Values from experiment

| composition | effective paramagnetic moment [μB], measured |
|---|---|
| EuNi2P2 (for Eu) | 7.43 |